Si3N4 (ceramic, hot pressed) by measurement -> thermal conductivity 41.8 W/(m K)
LiNbO3 (R3c, congruent composition, 298 K) by measurement -> thermal conductivity 3.92 W/(m K)
Be (P63/mmc, hcp, 298 K) by measurement -> thermal conductivity 220 W/(m K)
K2Ti6O13 (ceramic, 2.2% porosity, 800 K) by measurement -> thermal conductivity 2.2 W/(m K)
V (173 K) by measurement -> thermal conductivity 31.54 W/(m K)
TiO2 (bulk material, polymorph uncertain) by measurement -> thermal conductivity 8.4 W/(m K)
ZnFe2O4 (Fd-3m, normal spinel, approximate value, 298 K) by measurement -> thermal conductivity 6.28 W/(m K)
SiO2 (α-quartz, along a, 250 K) by measurement -> thermal conductivity 7.5 W/(m K)
MgO (ceramic, 1273 K) by measurement -> thermal conductivity 6 W/(m K)
Al2O3 (ceramic, dense, fine-grained, typical value, 298 K) by measurement -> thermal conductivity 38 W/(m K)
Be (hexagonal, 298 K) by measurement -> thermal conductivity 200 W/(m K)
TiO2 (along c, 309 K) by measurement -> thermal conductivity 12.6 W/(m K)